VRe3
Band gap: 0 eV

Re6S8Br2
Band gap: 1.7 eV

ReSi1.75
Band gap: 0.15 eV

MoRh2
Band gap: 0 eV